compound & method & magnetic order \\
\hline
CePd2Ga (Pnma, YPd2Si type) & experiment & antiferromagnetic \\
UPt3 (weak ordering, coexists with superconductivity) & experiment & antiferromagnetic \\
GdAs & experiment & antiferromagnetic \\
Mn2Sb0.7As0.3 (powder, tetragonal, below exchange inversion at 35-115 C; ferrimagnetic above) & experiment & antiferromagnetic \\
CeCu2Sn2 & experiment & antiferromagnetic \\
DyRhO3 (orthorhombic) & experiment & antiferromagnetic \\
Mn3Ge2 & experiment & antiferromagnetic \\
PbFe11AlO19 (magnetoplumbite) & experiment & ferrimagnetic \\
GdAs (type II, below 15 T) & experiment & antiferromagnetic \\
Dy2Ba4Cu7O15 (R2-4-7 structure, 2-D bilayer ordering of Dy moments) & experiment & antiferromagnetic \\
MnPS3 (film, two-dimensional layer) & experiment & antiferromagnetic \\
ErFeO3 (powder, orthorhombic distorted perovskite, type C order of Er moments, 1.25 K) & experiment & antiferromagnetic \\
CoTiO3 (R-3, ilmenite, ferromagnetic layers stacked antiferromagnetically) & experiment & antiferromagnetic \\
CuMnSb (F-43m, cubic) & experiment & antiferromagnetic \\
AgNpO2(SeO3) (β) & experiment & ferromagnetic \\
FeRh (Pm-3m, below 328 K, ferromagnetic above) & experiment & antiferromagnetic \\
UNi2Al3 (hexagonal) & experiment & antiferromagnetic \\
Tm2O2SO4 (powder) & experiment & antiferromagnetic \\
TmMn0.7Fe0.3O3 (P63cm, powder, hexagonal) & experiment & antiferromagnetic \\
MnCoSi (Pnma, TiNiSi type) & experiment & antiferromagnetic \\
FeOF (tetragonal, rutile-related) & experiment & antiferromagnetic \\
FePS3 (bulk) & experiment & antiferromagnetic \\
Cu2MnAl (Heusler) & experiment & ferromagnetic \\
Mn5(OH)4(VO4)2 (reppiaite, canted) & experiment & antiferromagnetic \\
MnCr2S4 (C2/m, monoclinic NiAs-defect high-pressure form, weak remanent moment seen at 1.65 K) & experiment & antiferromagnetic \\
Mn3(Cr(CN)6)2(H2O)15 (polycrystal) & experiment & ferrimagnetic \\
TbCuSi (P63/mmc, Ni2In type) & experiment & antiferromagnetic \\
UB2C (polycrystal, β, rhombohedral) & experiment & ferromagnetic \\
Nd0.5Bi0.5MnO3 (Pnma, orthorhombic perovskite, with competing weak ferromagnetism) & experiment & antiferromagnetic \\
La0.333Sr0.667FeO3 (perovskite) & experiment & antiferromagnetic \\
HoNi2B2C (commensurate ground state) & experiment & antiferromagnetic \\
Fe1.34Ti0.66O3 (titanohematite) & experiment & ferrimagnetic \\